Reported measurements

formula & method & refractive index \\
\hline
Mg3Si2O5(OH)4 (at 589 nm, chrysotile, single listed index) & experiment & 1.55 \\